Values from experiment

According to lab measurements, La2Co1.7 (incommensurate composite structure, C2/m(α0γ), La subsystem (average) cell of modulated composite, 378 K) has a monoclinic angle β of 90 °. In the laboratory, UO2MoO4(H2O)4 (umohoite) shows a monoclinic angle β of 99.1 °. According to lab measurements, Ca5(PO4)3Cl (chlorapatite, monoclinic, P2_1/a setting) has a monoclinic angle β of 120 °. In the laboratory, SnCl4(H2O)5 (monoclinic) shows a monoclinic angle β of 103.84 °. In the laboratory, NaSb (monoclinic) shows a monoclinic angle β of 117.6 °. According to lab measurements, Na3Mn(PO4)(CO3) (sidorenkite, natural sample, about 0.89 Mn per formula) has a monoclinic angle β of 90.1 °. In the laboratory, Cs3Nd(CrO4)3 shows a monoclinic angle β of 107.27 °. According to lab measurements, Ba(OH)2(H2O)8 (monoclinic) has a monoclinic angle β of 98.96 °. In the laboratory, Hg6Si2O7 (edgarbaileyite) shows a monoclinic angle β of 111.73 °. According to lab measurements, Cs2SnP2Se6 (monoclinic) has a monoclinic angle β of 98.463 °. According to lab measurements, Fe4(PO4)3(OH)3(H2O)5 (tinticite) has a monoclinic angle β of 91.2 °. In the laboratory, S4N4(AsF6)2SO2 shows a monoclinic angle β of 100.05 °. In the laboratory, Ca(IO3)2 (lautarite) shows a monoclinic angle β of 106.37 °. According to lab measurements, (NH4)2CrO4 (monoclinic) has a monoclinic angle β of 115.2 °. According to lab measurements, TaFeTe4 (α, after heating to 450 °C, coexisting with β phase) has a monoclinic angle β of 110.37 °. In the laboratory, Cs6Ga2P4 (monoclinic) shows a monoclinic angle β of 99.64 °. In the laboratory, Te(OH)6 (powder, monoclinic) shows a monoclinic angle β of 133.88 °. In the laboratory, Pb2P2S6 (monoclinic) shows a monoclinic angle β of 124.5 °. In the laboratory, Na2Si22O41(OH)8(H2O)6 (kenyaite) shows a monoclinic angle β of 95.9 °. According to lab measurements, SiO2 (coesite, B,Al-doped, about 73 ppmw B and 116 ppmw Al, 298 K) has a monoclinic angle β of 120.36 °. According to lab measurements, FeAl2(SO4)4(H2O)22 (halotrichite) has a monoclinic angle β of 96.8 °. In the laboratory, Fe3Ga4 (Fe3Ga4 type, monoclinic) shows a monoclinic angle β of 106.67 °. According to lab measurements, CaAl2Si7O18(H2O)6 (heulandite) has a monoclinic angle β of 91.5 °. According to lab measurements, Fe8.88S10 (pyrrhotite-5C, 100 K) has a monoclinic angle β of 119.97 °.